The bandgap of CeOs₂ is 0 eV, as it is metallic. What is the bandgap of OsV₃? It has none, as it is a metal. It takes approximately 2.3 eV to lift an electron across the bandgap of Os₂Si₃. SrOs₄Sb₁₂ is a metal, with no bandgap.